Laboratory data

| compound | mean surface energy [J/m²], lab-measured |
|---|---|
| Fe (approximate, 300 K) | 2.4 |
| Al (solid-vapor, at the melting point) | 1.08 |
| Ni (high temperature, printed temperature unit doubtful) | 2.385 |
| Cr (1673 K) | 2.3 |
| Mo0.798Re0.202 (approximate value; composition converted from 33 wt% Re, 2573 K) | 1.9 |
| W (polycrystal, in equilibrium with own vapour, 1773 K) | 3.2 |
| MgO (powder, surface free energy, from heat of solution and heat capacities, 0 K) | 1.04 |
| Al | 1.12 |
| Pt (1973 K) | 1.95 |
| Pb | 0.5 |
| Al (Fm-3m, fcc) | 1.1 |
| Fe2O3 (maghemite (γ), defect spinel) | 0.8 |
| Au (1313 K) | 1.37 |
| Al2O3 (approximate temperature, 2000 K) | 0.9 |
| Ni (1333 K) | 2.28 |
| Ti | 1.7 |